- Tl3VS4 (I-43m, cubic, along c): longitudinal speed of sound (measured) 2.81 km/s
- Dy2O3 (Ia-3, polycrystal, Mn2O3 type, 298 K): longitudinal speed of sound (measured) 5.382 km/s
- BeO (density 2.84 g/cm3, not fully dense): longitudinal speed of sound (measured) 11.5 km/s
- CaCO3 (R-3c, calcite, Hill average from measured single-crystal stiffnesses, 298 K): longitudinal speed of sound (measured) 6.609 km/s
- B4C (ceramic, average over several tests): longitudinal speed of sound (measured) 14.08 km/s
- NaAlSi2O6 (jadeite): longitudinal speed of sound (measured) 8.7 km/s
- Y3Fe5O12 (garnet): longitudinal speed of sound (measured) 7.29 km/s
- W (quasi-isotropic, 298 K): longitudinal speed of sound (measured) 5.216 km/s
- AgCl (along [111], 293 K): longitudinal speed of sound (measured) 3.07 km/s
- Ba6Y2Al4O15 (ceramic): longitudinal speed of sound (measured) 5.504 km/s
- Mg2SiO4 (forsterite, along [011]): longitudinal speed of sound (measured) 8.125 km/s
- Mg2SiO4 (ringwoodite): longitudinal speed of sound (measured) 9.81 km/s
- Se70Ge30 (amorphous, glass): longitudinal speed of sound (measured) 2.16 km/s